composition & method & refractive index \\
\hline
NaAlSi2O6 (jadeite, natural specimen, least principal value) & experiment & 1.655 \\
Na2Fe2Al(PO4)3 (at 589 nm, wyllieite) & experiment & 1.691 \\